Values from experiment

Measurements on MnAlF5 yield a Curie-Weiss temperature of -6 K. Measurements on GdCrO3 yield a Curie-Weiss temperature of -20 K. Measurements on Fe0.000842Cu0.999158 (Curie-Weiss fit at high temperature) yield a Curie-Weiss temperature of -6.8 K. By experiment, one obtains for GdSb (Fm-3m, NaCl type) a Curie-Weiss temperature of -42 K.